Reported measurements

AgPb7Sb5S15 (chukotkaite, monoclinic) | measured | unit cell a = 4.058 Å, b = 35.95 Å, c = 19.221 Å
OsSb2Te (skutterudite) | measured | unit cell a = 9.298 Å
USeTe (PbCl2 type) | measured | unit cell a = 4.41 Å, b = 7.7 Å, c = 9.08 Å
Li2CoSnS4 (monoclinic) | measured | unit cell a = 6.343 Å, b = 6.718 Å, c = 7.94 Å
KInS2 (I4/mcm, TlSe type, normal conditions) | measured | unit cell a = 7.769 Å, c = 6.672 Å
CuHoS2 (orthorhombic CuErS2 type) | measured | unit cell a = 6.28 Å, b = 13.61 Å, c = 3.92 Å
Re2O7 | measured | unit cell a = 15.25 Å, b = 5.48 Å, c = 12.5 Å
NaNbO3 (polar orthorhombic, P21ma, 298 K) | measured | unit cell a = 5.571 Å, b = 7.766 Å, c = 5.513 Å
Li2ZnGe (F-43m, cubic, 298 K) | measured | unit cell a = 6.123 Å
WSi2 (tetragonal) | measured | unit cell a = 3.213 Å
Ba2NaNb5O15 (tetragonal, high-temperature tetragonal phase) | measured | unit cell a = 12.4 Å
Ag15Pb6Sb21Bi18S72 (clino-oscarkempffite, monoclinic) | measured | unit cell a = 39.811 Å, b = 19.28 Å, c = 8.278 Å
CuAl (η, monoclinic) | measured | unit cell a = 12.066 Å, b = 4.105 Å, c = 6.913 Å
Al2Si2O5(OH)4 (kaolinite, triclinic) | measured | unit cell a = 5.13 Å, b = 8.89 Å
FeO1.107 (Fm-3m, powder, wüstite, NaCl type) | measured | unit cell a = 4.281 Å
SrTiO3 (cubic perovskite) | measured | unit cell a = 3.905 Å